{"formula": "Fe3O4 (magnetite)", "source": "experimental", "density [g/cm³]": 5.2}
{"formula": "Na2Ca2(CO3)3 (Amm2, shortite, calculated from X-ray cell)", "source": "experimental", "density [g/cm³]": 2.6}
{"formula": "FeSi2", "source": "experimental", "density [g/cm³]": 4.7}
{"formula": "KZnF3 (perovskite)", "source": "experimental", "density [g/cm³]": 4}